Experimental results

Experiment gives Fe (austenite (γ), for Ti) a diffusion prefactor D0 of 0.15 cm²/s.
Experiment gives Si (tritium isotope, for H, 673 to 773 K) a diffusion prefactor D0 of 4.2e-05 cm²/s.
Experiments find that Si (for Ga) has a diffusion prefactor D0 of 3.6 cm²/s.
Experiment gives Nb (for Co) a diffusion prefactor D0 of 0.74 cm²/s.
Experiments find that Ag0.94Sn0.06 (for Ag, 893 to 1073 K) has a diffusion prefactor D0 of 0.07 cm²/s.
Experiments find that Pb0.965Sn0.035 (for Pb) has a diffusion prefactor D0 of 0.0022 cm²/s.
Experiments find that Si (polycrystal, substitutional dopant, for As) has a diffusion prefactor D0 of 0.658 cm²/s.
Experiments find that InSb (for Se, 653 to 773 K) has a diffusion prefactor D0 of 1.6 cm²/s.
Experiment gives GaAs (film, Si-pulse-doped layers, rapid lamp and furnace annealing, for Si) a diffusion prefactor D0 of 3.5e-07 cm²/s.
Experiments find that Bi2Te3 (C33, for Sb, 543 to 773 K) has a diffusion prefactor D0 of 0.00043 cm²/s.
Experiments find that Li (for Pb, 401 to 443 K) has a diffusion prefactor D0 of 16000 cm²/s.
Experiment gives Fe (Fm-3m, polycrystal, γ, for Co, 1233 to 1493 K) a diffusion prefactor D0 of 0.029 cm²/s.
Experiment gives CdS (singly ionized Cd interstitials, in sulfur vapor, for Cd, 723 to 923 K) a diffusion prefactor D0 of 2.1e-05 cm²/s.
Experiment gives GaAs (for S, 1273 to 1473 K) a diffusion prefactor D0 of 4000 cm²/s.
Experiments find that NiAl2O4 (spinel, for Fe) has a diffusion prefactor D0 of 1.33 cm²/s.
Experiment gives W (for Li, 1363 to 1503 K) a diffusion prefactor D0 of 5 cm²/s.
Experiments find that GaAs (for Cu, 723 to 1023 K) has a diffusion prefactor D0 of 0.06 cm²/s.
Experiment gives Nb0.805Mo0.195 (for Nb, 1973 to 2373 K) a diffusion prefactor D0 of 60.3 cm²/s.
Experiments find that Sn (for Sn) has a diffusion prefactor D0 of 9 cm²/s.
Experiments find that Ti (α, chemical diffusion, for H, 773 to 1097 K) has a diffusion prefactor D0 of 0.018 cm²/s.
Experiment gives Cd (4 at.% Hg, for Hg, 430 to 475 K) a diffusion prefactor D0 of 2.6 cm²/s.
Experiments find that Al (dilute, for Fe) has a diffusion prefactor D0 of 53 cm²/s.
Experiments find that Fe (γ, interdiffusion, 0 to 0.83 at% Mo, for Mo, 1423 to 1538 K) has a diffusion prefactor D0 of 0.068 cm²/s.
Experiment gives Cu0.454Ni0.546 (polycrystal, for Ni, 1258 to 1483 K) a diffusion prefactor D0 of 17 cm²/s.